compound, source, saturation moment per atom [μB]
Sm2Co14BH3.6 (P42/mnm), lab-measured, 0.903
"BiMnO3 (film, on SrTiO3, grown at 0.05 mbar oxygen, 5 K)", lab-measured, 0.57
Co2MnGa0.4Ge0.6 (low temperature compared to Tc), lab-measured, 1.15
"Er3Fe5O12 (garnet, 0 K)", lab-measured, 0.51
Co2MnSn (low temperature compared to Tc), lab-measured, 1.24
Ba3Mg2Fe24O41 (Z-type hexaferrite), lab-measured, 0.343
"LiTbF4 (I41/a, scheelite, along c, 0 K)", lab-measured, 1.48
"EuO (extrapolated to 0 K, 0 K)", lab-measured, 3.4
"Fe1.6Sn (P63/mmc, NiAs type (B8))", lab-measured, 1.11
Co0.6Zn0.4Fe2O4, lab-measured, 0.786
"Co (hcp, along magnetic easy direction, along c)", lab-measured, 1.715
"Co (P63/mmc, hcp, 0 K)", lab-measured, 1.71
"Cu0.5Fe2.5O4 (Fd-3m, polycrystal, spinel, quenched from 1150 °C)", lab-measured, 0.723
"Fe2B (I4/mcm, CuAl2 type)", lab-measured, 1.27
Fe (crystalline element), lab-measured, 2.2
"YCa2Fe3Sn2O12 (Ia-3d, garnet, saturation moment per formula unit at 0 K, 0 K)", lab-measured, 0.0125
"MnBi (quenched high temperature phase, approximate, quenched bulk, at room temperature, 298 K)", lab-measured, 0.85
"Nd5Fe2B6 (at 4.6 T, 5 K)", lab-measured, 0.831
"Sr1.85La0.15FeMoO6 (I4/m, polycrystal, tetragonal double perovskite, 100 K)", lab-measured, 0.29
"Nd2Fe12Si2B (at 1 T, 5 K)", lab-measured, 1.58
"Gd (purified by solid state electrolysis, 4.2 K)", lab-measured, 7.63
GdI2 (bulk), lab-measured, 2.44
"Fe (Im-3m, bcc, 0 K)", lab-measured, 2.217
"Fe0.9Zr0.1 (amorphous, approximate, printed per Fe atom)", lab-measured, 1.44
"MgFe2O4 (spinel, heat treatment alpha)", lab-measured, 0.183
"UInPt (P-62m, polycrystal, Fe2P type, spontaneous moment, 4.2 K)", lab-measured, 0.0833
"Tm (net moment in zero field, three-four sequence, along c, 4.2 K)", lab-measured, 1
"Fe0.9Rh0.1 (α, 4.2 K)", lab-measured, 2.33
"YCo10V2 (I4/mmm, ThMn12 type, 77 K)", lab-measured, 0.553
"MgAl0.3Fe1.7O4 (ceramic, furnace cooled, at 110 K, 110 K)", lab-measured, 0.13
"Sm3Fe5O12 (Ia-3d, garnet, absolute saturation moment)", lab-measured, 0.233
Ni, lab-measured, 0.605